Measured properties

Q: What thermal conductivity has been measured for ZrO2 (cubic, 1273 K)?
A: 2.3 W/(m K).

Q: What thermal conductivity has been measured for Nb?
A: 54.6 W/(m K).

Task: give the experimental result for ThO2 (sample density 9110 kg/m3, 1200 K).
Answer: thermal conductivity 3.12 W/(m K)

Q: What thermal conductivity has been measured for Bi (373 K)?
A: 7.2 W/(m K).

Task: give the experimental result for Cu0.53Ni0.47 (300 K).
Answer: thermal conductivity 23 W/(m K)

Task: give the experimental result for BeO (ceramic, sintered, specific gravity 2.90, 1073 K).
Answer: thermal conductivity 29 W/(m K)

Q: What thermal conductivity has been measured for Al2O3 (ceramic, sintered, 5-30 um, 150 K)?
A: 70 W/(m K).

Q: What thermal conductivity has been measured for W (973 K)?
A: 119 W/(m K).

Task: give the experimental result for Al2SiO5 (Pnma, sillimanite, dense, approximate).
Answer: thermal conductivity 9.1 W/(m K)

Task: give the experimental result for KCl (sylvite, 273 K).
Answer: thermal conductivity 6.966 W/(m K)

Q: What thermal conductivity has been measured for Al (373 K)?
A: 227.95 W/(m K).

Q: What thermal conductivity has been measured for C (ceramic, graphite, corrected to zero porosity, 1473 K)?
A: 54.66 W/(m K).

Q: What thermal conductivity has been measured for Al2O3 (ceramic, 99.8% purity, 6 um grains)?
A: 30 W/(m K).

Q: What thermal conductivity has been measured for AlN (hexagonal)?
A: 285 W/(m K).

Q: What thermal conductivity has been measured for (LaS)1.20CrS2 (polycrystal, misfit layered, lattice part, textured sintered sample, out-of-plane, along c, 950 K)?
A: 0.84 W/(m K).

Task: give the experimental result for BeO (ceramic, substrate of density 2.9 g/cm3).
Answer: thermal conductivity 240 W/(m K)

Task: give the experimental result for ZrSiO4 (I41/amd, zircon, natural mineral, along c, 311 K).
Answer: thermal conductivity 4.05 W/(m K)

Q: What thermal conductivity has been measured for Zn (approximate value, 294 K)?
A: 111 W/(m K).

Q: What thermal conductivity has been measured for Ir (Fm-3m, fcc, 298 K)?
A: 146.5 W/(m K).

Q: What thermal conductivity has been measured for CaCl2(H2O)6 (296 K)?
A: 1.008 W/(m K).

Q: What thermal conductivity has been measured for W (bcc)?
A: 167 W/(m K).

Q: What thermal conductivity has been measured for Gd (polycrystal, 173.2 K)?
A: 12 W/(m K).

Q: What thermal conductivity has been measured for Al2O3 (1588 K)?
A: 4 W/(m K).

Task: give the experimental result for SiO2 (α-quartz, along c, 250 K).
Answer: thermal conductivity 12.7 W/(m K)